Experimental results

Researchers measured SnBr4 (298 K) and found that its density is 3.7 g/cm³.

Researchers measured BiSe (nevskite) and found that its density is 8.31 g/cm³.

Researchers measured Na6Si8O19 (amorphous) and found that its density is 2.449 g/cm³.

Researchers measured Pb0.2832Tl0.7168 (300 K) and found that its density is 11.7 g/cm³.

When MgV3O8 (orthorhombic, observed) is measured, the density is 3.39 g/cm³.

When MgSO4(H2O)7 (epsomite) is measured, the density is 1.67 g/cm³.

Researchers measured C (Fd-3m, diamond, approximate, given as specific gravity) and found that its density is 3.52 g/cm³.

When KAlSi3O8 (adularia) is measured, the density is 2.56 g/cm³.